The band gap of LaRu₃Si₂ is 0 eV, as it is metallic. With a band gap of 1.95 eV, Cd₄SiSe₆ is a semiconductor.